Reported measurements

Al2O3 (typical value) | measured | longitudinal speed of sound 9900 m/s